Laboratory data

Experiments find that Co(OH)2 (298 K) has a formation enthalpy of -539.7 kJ/mol.
Experiment gives Ag2FeGeSe4 (first of two phase regions, 298 K) a formation enthalpy of -228.7 kJ/mol.
Experiments find that Na2S2 (β, 298.15 K) has a formation enthalpy of -397.06 kJ/mol.
Experiment gives ZnO (298 K) a formation enthalpy of -350.86 kJ/mol.
Experiment gives CaV2O6 (298 K) a formation enthalpy of -2330 kJ/mol.
Experiment gives KClO3 (298 K) a formation enthalpy of -397.9 kJ/mol.
Experiment gives Ni3S2 (heazlewoodite, 298.15 K) a formation enthalpy of -202.92 kJ/mol.
Experiment gives CuCl2 (298 K) a formation enthalpy of -217.6 kJ/mol.
Experiments find that Ag2O (from decomposition to the elements) has a formation enthalpy of -31 kJ/mol.
Experiment gives GeP (298.15 K) a formation enthalpy of -21 kJ/mol.
Experiments find that YbF3 (298 K) has a formation enthalpy of -1570 kJ/mol.
Experiments find that Fe3O4 (α (magnetite), 298 K) has a formation enthalpy of -1117 kJ/mol.
Experiment gives KHSe a formation enthalpy of -150 kJ/mol.
Experiments find that Al2SiO5 (Pnnm, andalusite, adjusted within uncertainties for consistency among polymorphs, 298 K) has a formation enthalpy of -2591.9 kJ/mol.
Experiment gives Cs2NpCl6 (298.15 K) a formation enthalpy of -1976.2 kJ/mol.
Experiment gives KHF2 (298 K) a formation enthalpy of -928.4 kJ/mol.